Reported measurements

When NH4N3 (solid, 298 K) is measured, the formation enthalpy is 27.6 kcal/mol. Researchers measured CdS (P63mc, α, wurtzite, 298 K) and found that its formation enthalpy is -34.5 kcal/mol. Researchers measured Cu2S (β, 298 K) and found that its formation enthalpy is -19 kcal/mol. When SrZrO3 (298 K) is measured, the formation enthalpy is -422.6 kcal/mol. Researchers measured NaHS (II) and found that its formation enthalpy is -56.5 kcal/mol. Researchers measured AuCu (298.15 K) and found that its formation enthalpy is -4.46 kcal/mol. Researchers measured NiAl (Pm-3m, CsCl type, 298 K) and found that its formation enthalpy is -28.3 kcal/mol. Researchers measured CrCl2(H2O)4 (dark blue form, 298 K) and found that its formation enthalpy is -384.4 kcal/mol. When PCl5 is measured, the formation enthalpy is -107 kcal/mol. Researchers measured TaB2 and found that its formation enthalpy is -50.2 kcal/mol. Researchers measured Cu2Te (298 K) and found that its formation enthalpy is -10 kcal/mol. Researchers measured SrAl2O4 (SOL-A, 298 K) and found that its formation enthalpy is -559.4 kcal/mol. When Cr2N is measured, the formation enthalpy is -31 kcal/mol. Researchers measured Cd3N2 (298 K) and found that its formation enthalpy is 39.8 kcal/mol. Researchers measured La(BrO3)3(H2O)9 (298 K) and found that its formation enthalpy is -846 kcal/mol. Researchers measured ZnCO3 (298 K) and found that its formation enthalpy is -193.3 kcal/mol. Researchers measured CsHF2 (298 K) and found that its formation enthalpy is -219.5 kcal/mol. Researchers measured SeO2 (298 K) and found that its formation enthalpy is -56.33 kcal/mol. Researchers measured MgI2 and found that its formation enthalpy is -84.8 kcal/mol. Researchers measured Co3C (298 K) and found that its formation enthalpy is 3.95 kcal/mol. When BN (α, 298 K) is measured, the formation enthalpy is -60.7 kcal/mol. Researchers measured MnSO4(H2O)5 (re-evaluated, 298 K) and found that its formation enthalpy is -610.2 kcal/mol. When Na2O (298 K) is measured, the formation enthalpy is -100 kcal/mol. Researchers measured MnO2 (crystalline, 291 K) and found that its formation enthalpy is -123 kcal/mol. Researchers measured Re2O7 (recommended mean of two measurements, 298 K) and found that its formation enthalpy is -296.7 kcal/mol. When Mg(OH)2 (brucite, 298 K) is measured, the formation enthalpy is -223.9 kcal/mol. Researchers measured ZrC0.96 (298 K) and found that its formation enthalpy is -48.27 kcal/mol. When SrI2 (298 K) is measured, the formation enthalpy is -134 kcal/mol. Researchers measured HBO2 (II, monoclinic, 298 K) and found that its formation enthalpy is -189.8 kcal/mol. Researchers measured Fe0.947O (wuestite, 298 K) and found that its formation enthalpy is -63.6 kcal/mol. Researchers measured HBO2 (I, cubic, 298 K) and found that its formation enthalpy is -192.3 kcal/mol. Researchers measured Ni(IO3)2(H2O)2 (I, 298 K) and found that its formation enthalpy is -264.9 kcal/mol.